{"formula": "YBa2Cu3O7 (nominal; oxygen-deficient, O7-δ)", "source": "experimental", "superconducting temperature [K]": 90}
{"formula": "(TaNb)67(HfZrTi)22 (film, bcc, sputtered, nominal composition)", "source": "experimental", "superconducting temperature [K]": 6.4}
{"formula": "Y0.8Ca0.2Ba2Cu2.85Ni0.15O7 (ceramic, nominal composition, oxygen content 7-delta)", "source": "experimental", "superconducting temperature [K]": 76}
{"formula": "La1.94Sr0.06CuO4 (ceramic, approximate value, sintered sample)", "source": "experimental", "superconducting temperature [K]": 11}
{"formula": "GeTe (self-doped, off-stoichiometric GeTe(1+x))", "source": "experimental", "superconducting temperature [K]": 0.3}
{"formula": "Tl0.4Pb0.5Sn0.2Sr2Ca0.8Y0.2Cu2O7 (zero resistance; nominal composition, oxygen 7-delta)", "source": "experimental", "superconducting temperature [K]": 103}
{"formula": "TlBa2Ca3Cu4O11 (tetragonal, approximate value)", "source": "experimental", "superconducting temperature [K]": 108}
{"formula": "ThIr2 (Laves phase)", "source": "experimental", "superconducting temperature [K]": 6.5}
{"formula": "SmBa2Cu4O8 (Cmmm, 124, maximum Tc)", "source": "experimental", "superconducting temperature [K]": 69}
{"formula": "Ta0.335Nb0.335Sc0.074Mo0.036Zr0.11Ti0.11 (Im-3m, bcc)", "source": "experimental", "superconducting temperature [K]": 7.5}
{"formula": "Nb3Sn (Pm-3n, film, A15, onset, 633 nm bronze-route layer reacted at 700 C, Sn gradient, 0.4 at.% Cu)", "source": "experimental", "superconducting temperature [K]": 17}
{"formula": "HgBa2CaCu2O6 (polycrystal)", "source": "experimental", "superconducting temperature [K]": 126}